Reported measurements

composition	magnetic order (lab-measured)
(Pd0.975Ag0.025)0.99Fe0.01	ferromagnetic
TbPd2Ge (Pnma, Fe3C type)	antiferromagnetic
CeRuPO	ferromagnetic
Gd2Co7B3	ferrimagnetic